- Mg2SiO4 (Pnma, olivine, for Si): diffusion prefactor D0 (measured) 2.5e-08 cm²/s
- Th (α, for Th): diffusion prefactor D0 (measured) 1.2 cm²/s
- Pu0.2Zr0.8 (intrinsic diffusion in alloy, for Zr): diffusion prefactor D0 (measured) 0.8 cm²/s
- Fe (Fm-3m, γ (fcc), <0.6 wt% Ti, for Ti, 1348 to 1498 K): diffusion prefactor D0 (measured) 0.15 cm²/s